compound	magnetic order (experimental)
NiO (cubic)	antiferromagnetic
Fe2O3 (α, moments parallel to c axis below 260 K)	antiferromagnetic
MgCu2O3	antiferromagnetic
PtMn (fct)	antiferromagnetic
Sm2ZrS5 (powder)	antiferromagnetic
SmOs4Sb12	ferromagnetic
NdMg3 (Fm-3m, DO3, second-type)	antiferromagnetic
Cr2TeO6 (P42/mnm, trirutile, 4.2 K)	antiferromagnetic